Measured properties

Al2O3 (ceramic, sintered, density 3.8 g/cm3) by measurement -> Vickers hardness 1600 kgf/mm²
Ca10(PO4)6(OH)2 (P63/m, ceramic, apatite, sintered, >99.2%) by measurement -> Vickers hardness 600 kgf/mm²
Fe2O3 (polycrystal, α) by measurement -> Vickers hardness 755 kgf/mm²
Al (electrolytically polished) by measurement -> Vickers hardness 15 kgf/mm²
Ba8Rh2.9Si43.1 (Pm-3n, clathrate-I) by measurement -> Vickers hardness 728 kgf/mm²
Si3N4 (ceramic, typical sintered body) by measurement -> Vickers hardness 1700 kgf/mm²
TaB2 (highest reported value, mostly sintered specimens) by measurement -> Vickers hardness 2500 kgf/mm²
EuF2 ((111) face) by measurement -> Vickers hardness 264 kgf/mm²
Si3N4 by measurement -> Vickers hardness 3340 kgf/mm²
Pr by measurement -> Vickers hardness 20 kgf/mm²
Au (film, electrodeposited pure gold, microhardness, approximate) by measurement -> Vickers hardness 70 kgf/mm²
Ta5Si3 by measurement -> Vickers hardness 1500 kgf/mm²
SiO2 (quartz) by measurement -> Vickers hardness 1160 kgf/mm²
AlN (P63mc, wurtzite) by measurement -> Vickers hardness 1230 kgf/mm²
MgO (Fm-3m, rock-salt) by measurement -> Vickers hardness 799 kgf/mm²
Nb (polycrystal, annealed) by measurement -> Vickers hardness 60 kgf/mm²